formula, source, bond length [Å]
"AlPO4(H2O)1.5 (Pbca, mean for octahedral Al(2), for Al-O)", experimental, 1.9
"Sn (α, diamond structure, for Sn-Sn)", experimental, 2.8
"Ca1.007Mg0.451Fe0.502Mn0.040(CO3)2 (R-3, ankerite, for Ca-O)", experimental, 2.4
"C (P63/mmc, graphite, for C-C, in the basal plane, 298 K)", experimental, 1.4
"Y3Ga5O12 (Ia-3d, garnet, octahedral site, for Ga-O)", experimental, 2
"AgErSe2 (P212121, mean of octahedron, for Er-Se)", experimental, 2.9
"ScP (Fm-3m, NaCl type (B1), for Sc-P)", experimental, 2.7
"MnCl2(H2O)4 (P21/c, average, for Mn-O)", experimental, 2.2
"TiO2 (P42/mnm, rutile, shorter of two distances, 4 bonds, for Ti-O)", experimental, 1.9
"Ge (Fd-3m, diamond, for Ge-Ge)", experimental, 2.4
"MnBr2(H2O)2 (C2/m, CoCl2·2H2O type, monoclinic, for Mn-O, 298 K)", experimental, 2.1
PbTe (for Pb-Te), experimental, 3.2